Experimental results

formula & method & refractive index \\
\hline
Y4MgSi3O13 (P63/m, at 589 nm, apatite, along c) & experiment & 1.81 \\
FeCr2O4 (Fd-3m, at 589 nm, chromite) & experiment & 2.08 \\
NaH2PO4(H2O)2 (at 589 nm, orthorhombic) & experiment & 1.4629 \\
Ge (Fd-3m, diamond, 298 K) & experiment & 4.02 \\